## Si (for Fe)
Experimental results
defect level below the conduction band: 0.27 eV

## Si (acceptor, Gibbs free energy of ionisation, mean of nine samples, for Au, 250 K)
Experimental results
defect level below the conduction band: 0.479 eV

## Si (acceptor, atomic configuration uncertain, for Au)
Experimental results
defect level below the conduction band: 0.54 eV

## Si (acceptor, substitutional, for Ag)
Experimental results
defect level below the conduction band: 0.55 eV

## Si (substitutional double donor, second ionization (+/2+), for Te)
Experimental results
defect level below the conduction band: 0.41 eV

## Si (donor, neutral Se pair (C-center), for Se pair)
Experimental results
defect level below the conduction band: 0.19 eV

## SiC (P63mc, 4H, electron trap, second of two levels listed, for Ti)
Experimental results
defect level below the conduction band: 0.17 eV

## ZnO (P63mc, wurtzite, donor, for H)
Experimental results
defect level below the conduction band: 0.05 eV